| compound | work of adhesion [J/m²], measured |
|---|---|
| TiO0.86 (liquid metal, in vacuum, with Cu, 1423 K) | 1.651 |
| Al2O3 (liquid metal with 2 at% Ti, TiO interlayer forms, with Cu0.98Ti0.02, 1423 K) | 2.1 |
| Al2O3 (liquid metal, with Ag, 1270 K) | 0.38 |
| Al2O3 (liquid metal, high vacuum or neutral gas, with Sn, 1373 K) | 0.205 |
| Al2O3 (sapphire, liquid metal, in vacuum, with Au, 1373 K) | 0.265 |
| Al2O3 (liquid metal, no Ti added, with Ni, 1773 K) | 0.955 |
| BN (hexagonal, liquid metal, with Sn, 1273 K) | 0.06 |
| Al2O3 (polycrystal, solid metal, sintered at 1000 C in air, with Au) | 0.53 |
| C (graphene, graphene on sputtered Cu film, with Cu) | 1.5 |
| Al2O3 (liquid metal, at metal's melting point, with Co) | 1.14 |
| C (graphite, liquid alloy, with Cu0.94Cr0.06, 1423 K) | 2.33 |
| B4C (liquid metal, with Ag, 1573 K) | 0.24 |
| C (diamond, liquid metal, with Au) | 0.12 |
| SiO2 (monolayer graphene on silicon oxide, with C) | 0.45 |
| C ((111) face, diamond, liquid metal, polished face, roughness Ra 0.010 um, with Ge, 1373 K) | 0.24 |
| C (diamond, liquid alloy, with Cu0.9963Cr0.0037, 1423 K) | 2.39 |